Measured properties

- Ba (hcp, to host-guest structure like Sr-V): transition pressure (measured) 12.4 GPa
- Bi2O3 (β, after isostructural transition, onset of amorphization, methanol-ethanol medium): transition pressure (measured) 12 GPa
- Se (to bco): transition pressure (measured) 28 GPa
- ZnS (F-43m, zincblende, to rocksalt): transition pressure (measured) 15 GPa
- Fe2SiO4 (olivine, to spinel, 1270 K): transition pressure (measured) 4.9 GPa
- Ce (fcc, to collapsed fcc, isostructural, 16% volume collapse): transition pressure (measured) 0.7 GPa
- GdH3 (hcp, to fcc): transition pressure (measured) 5 GPa
- NaClO3 (I, to II, 343 K): transition pressure (measured) 1.49 GPa
- Cs2Au2Br6 (mixed-valence Au(I,III) to Au(II) single-valence state): transition pressure (measured) 9 GPa
- CaAl2Si2O8 (to amorphous, irreversible, metastable amorphization, 300 K): transition pressure (measured) 22 GPa
- In2O3 (Ia-3, cubic bixbyite, to Rh2O3-II-type orthorhombic Pbcn, onset on compression, bulk sample, 298 K): transition pressure (measured) 31 GPa
- O2 (solid, metallization): transition pressure (measured) 95 GPa
- InSb (F-43m, zincblende, to beta-Sn structure (P2), increasing pressure): transition pressure (measured) 2 GPa
- Cs (Fm-3m, Cs II (fcc), to Cs III (fcc), isostructural): transition pressure (measured) 4.2 GPa
- Am (oF8-Am, to oP4-Am type, 298 K): transition pressure (measured) 17 GPa
- HgBr2 (between modifications III and IV, 423 K): transition pressure (measured) 3.6873 GPa